{"formula": "LiAlO2 (P41212, at 633 nm, γ, along c)", "source": "lab-measured", "refractive index": 1.6014}
{"formula": "CaCuSi4O10 (P4/ncc, at 589 nm, cuprorivaite, along c)", "source": "lab-measured", "refractive index": 1.59}
{"formula": "AlN (P63mc, film, at 532 nm, wurtzite, ALD polycrystalline film on Si (100))", "source": "lab-measured", "refractive index": 1.967}
{"formula": "FeSiO3 (at 589 nm, greatest principal value)", "source": "lab-measured", "refractive index": 1.7976}
{"formula": "Na4Zr2(SiO4)3 (at 589 nm, hexagonal, in the basal plane)", "source": "lab-measured", "refractive index": 1.715}
{"formula": "Mg2B6O11(H2O)15 (at 589 nm, inderite, least principal value)", "source": "lab-measured", "refractive index": 1.488}
{"formula": "NH4Cl (at 589 nm, sal ammoniac)", "source": "lab-measured", "refractive index": 1.64}
{"formula": "Ag (film, at 550 nm, indicative, varies with preparation)", "source": "lab-measured", "refractive index": 0.055}